Experimental results

| composition | unit cell, measured |
|---|---|
| Fe11.5Mn11.5Y6 (Fm-3m, Mn23Th6 type, 295 K) | a = 12.188 Å |
| PbZrO3 (tetragonal perovskite, 296 K) | c = 4.099 Å |
| In (I4/mmm, tetragonal A6, face-centred tetragonal cell, 293 K) | a = 4.594 Å, c = 4.951 Å |
| HgS (α (cinnabar)) | c = 9.495 Å |